Values from experiment

When NaBePO4 (beryllonite, approximate, from specific gravity) is measured, the density is 2.8 g/cm³.
When Hf (P63/mmc, hcp) is measured, the density is 13 g/cm³.